In the laboratory, Ni81Fe19 shows a resistivity of 18 μΩ cm.
In the laboratory, Sc (P63/mmc, α, hcp, along a, 298 K) shows a resistivity of 64 μΩ cm.
According to lab measurements, Ba (Im-3m, bcc, ultrahigh purity, 273 K) has a resistivity of 29 μΩ cm.
In the laboratory, W (polycrystal, powder metallurgy, read from smoothed curve) shows a resistivity of 6.5 μΩ cm.
In the laboratory, Ca (298 K) shows a resistivity of 3.6 μΩ cm.
In the laboratory, Cu0.58Ni0.42 (373 K) shows a resistivity of 49 μΩ cm.
In the laboratory, Au (average over an unstated temperature range, not a room-temperature value) shows a resistivity of 1.4 μΩ cm.
In the laboratory, Ni (298 K) shows a resistivity of 8.5 μΩ cm.
In the laboratory, Cu0.4801Ni0.5199 (400 K) shows a resistivity of 50 μΩ cm.
In the laboratory, Ce (Fm-3m, fcc, ideal resistivity, impurity part subtracted, 273.15 K) shows a resistivity of 75 μΩ cm.
According to lab measurements, Ni (polycrystal, fcc, 99.97% min purity commercial nickel, 1366 K) has a resistivity of 51 μΩ cm.
In the laboratory, Ru (near 273 K (temperature printed as 237 K)) shows a resistivity of 7.2 μΩ cm.
In the laboratory, Cd (273 K) shows a resistivity of 7.2 μΩ cm.
In the laboratory, Pd (cold worked, 293 K) shows a resistivity of 10 μΩ cm.
According to lab measurements, Pd (fcc) has a resistivity of 11 μΩ cm.
According to lab measurements, V11Ge8 has a resistivity of 195 μΩ cm.